[lab-measured] GaN (green luminescence (GL2) band, for N vacancy): defect level above the valence band = 0.43 eV
[lab-measured] Ge (second acceptor level, Cu2-, for Cu): defect level above the valence band = 0.33 eV
[lab-measured] Si (double acceptor, second ionization level, for Ni): defect level above the valence band = 0.7 eV
[lab-measured] Si (donor, +/0 level, for Cu): defect level above the valence band = 0.24 eV